| Compound | E_g (eV) |
|---|---|
| Bi2Te3 | 0.15 |
| BiCuTeO | 0.4 |
| Bi3O4Cl | 2.8 |
| AgBi | 0 |
| BaBi4Ti4O15 | 3.3 |
| Y2O2Bi | 0 |